CuTh₂ has no band gap: it is a metal. For Cu₂MnAl, the band gap is zero.